Values from experiment

Measurements on Ca0.70Bi0.20MoO4 (ceramic, indirect, diffuse reflectance Tauc plot) yield an optical gap of 2.12 eV.

By experiment, one obtains for Ga2O3 (C2/m, film, β, polycrystalline film, 298 K) an optical gap of 4.9 eV.

Measurements on AgCl (optical, 300 K) yield an optical gap of 3.0 eV.

By experiment, one obtains for ZnO (P63mc, film, wurtzite, RF magnetron sputtered, optical transmission absorption edge) an optical gap of 3.32 eV.

By experiment, one obtains for Ca5(PO4)3(OH) (powder, direct-gap extrapolation, UV-vis absorption Tauc plot) an optical gap of 5.0 eV.

By experiment, one obtains for MoSe2 (monolayer) an optical gap of 1.7 eV.

Measurements on Ba2TbBi0.5Sb0.5O6 (powder, cubic double perovskite, assuming direct transition, diffuse reflectance Tauc plot) yield an optical gap of 2.45 eV.

Measurements on MgO (bulk) yield an optical gap of 7.8 eV.

By experiment, one obtains for ZnO (film, Ga-doped, N-implanted 2e16 cm-2, not annealed, direct, approximate, optical transmittance) an optical gap of 3.19 eV.

By experiment, one obtains for Ge2Sb2Te5 (film, hexagonal, indirect, absorption edge extrapolation) an optical gap of 0.5 eV.

Measurements on GaAs (direct absorption edge, optical absorption, 298 K) yield an optical gap of 1.42 eV.

Measurements on Y2O3 (film, cubic, annealed at 600 °C, optical absorption) yield an optical gap of 5.75 eV.